| Crystal | E_g (eV) |
|---|---|
| CdGa2S4 | 3.44 |
| Nd4InSbS9 | 2.12 |